Experimental results

[experimental] RhGe1.5Se1.5 (trigonal, calculated from X-ray cell): density = 7.04 g/cm³
[experimental] In2Te3 (sphalerite): density = 5.8 g/cm³